Values from experiment

## C (Fd-3m, diamond, natural p-type, mean of samples, Hall, 290 K)
Experimental results
hole mobility: 1600 cm²/(V s)

## Te (A8, 77 K)
Experimental results
hole mobility: 5000 cm²/(V s)